Laboratory data

Experiments find that CaNi(CN)4(H2O)5 (C4-N4, within cyanide, for C-N) has a bond length of 1.133 Å.

Experiment gives NaIn(WO4)2 (P2/c, shortest of six W-O distances, for W-O) a bond length of 1.72 Å.

Experiment gives CoSb3 (Im-3, skutterudite, longer edge of anion ring, for Sb-Sb, 298 K) a bond length of 2.98 Å.

Experiment gives Al13Cr4Si4 (α, for Al-Cr) a bond length of 2.46 Å.

Experiment gives Cs2NaInF6 (Fm-3m, K2NaCrF6 type, for In-F) a bond length of 2.039 Å.

Experiment gives Fe2SiO4 (fayalite (α, olivine), shortest at M1 site, for Fe-O) a bond length of 2.108 Å.

Experiments find that La (α, h.c.p. (c = 12.159 A), for La-La, 298 K) has a bond length of 3.739 Å.

Experiments find that Ca3Si2O10H6 (afwillite, Si(2)-O(6), for Si-O) has a bond length of 1.58 Å.

Experiments find that CrO2 (P42/mnm, rutile, 2 shorter bonds of CrO6 octahedron, for Cr-O) has a bond length of 1.88 Å.

Experiment gives V (Im-3m, bcc, for V-V) a bond length of 2.6274 Å.

Experiment gives UAl2 (Fd-3m, MgCu2 type, for U-U) a bond length of 3.39 Å.

Experiment gives Pu3In (Pm-3m, AuCu3 type, for Pu-Pu) a bond length of 3.32 Å.

Experiment gives KCl (Fm-3m, NaCl type, for K-Cl) a bond length of 3.13 Å.

Experiments find that TiH2 (CaF2 type, for Ti-H) has a bond length of 1.927 Å.

Experiment gives CaMg(CO3)2 (R-3, dolomite, for Mg-O) a bond length of 2.084 Å.

Experiment gives S (S18, for S-S) a bond length of 2.059 Å.

Experiment gives LaCa2Cu2GaO7 (average in-plane, approximate, for Cu-O) a bond length of 1.92 Å.

Experiment gives AlAs (tetrahedrally coordinated structure, for Al-As) a bond length of 2.44 Å.

Experiment gives Bi2Te3 (R-3m, tetradymite type, Bi to outer-layer Te1, for Bi-Te) a bond length of 3.04 Å.

Experiment gives ZnTe (F-43m, zincblende, for Zn-Te) a bond length of 2.63 Å.

Experiments find that Zn3(VO4)2 (α, for V-O) has a bond length of 1.71 Å.

Experiments find that Gd2Cl3 (Cm, shared edge of Gd octahedra, for Gd-Gd) has a bond length of 3.35 Å.

Experiments find that TcP4 (Pbca, average, P atoms with two P neighbours, for P-P) has a bond length of 2.214 Å.

Experiment gives Co5Ge2.2Nd6 (P-6m2, for Nd-Nd) a bond length of 3.596 Å.

Experiments find that CaLiAlF6 (mean, 6-coordinate Ca, for Ca-F) has a bond length of 2.281 Å.

Experiment gives Pb(NCS)2 (C2/c, for C-S) a bond length of 1.639 Å.

Experiments find that Gd10Cl18C4 (for C-C) has a bond length of 1.47 Å.

Experiment gives Pt20Pu31 (I4/mcm, average over sites, for Pu-Pt) a bond length of 3.06 Å.

Experiment gives In2Ni21P6 (Fm-3m, Cr23C6 type, for In-Ni) a bond length of 2.583 Å.

Experiment gives PrP (Fm-3m, NaCl type (B1), for Pr-P) a bond length of 2.946 Å.

Experiment gives WAl4 (mC30, for Al-Al) a bond length of 2.575 Å.

Experiment gives SmFeO3 (Pnma, powder, orthorhombic perovskite, Pbnm setting, shortest Fe-O, to O(1), for Fe-O) a bond length of 1.996 Å.